Measured properties

formula	elastic constant C12 (measured) [GPa]
AgI (β (hexagonal), constant electric field, 298 K)	21.3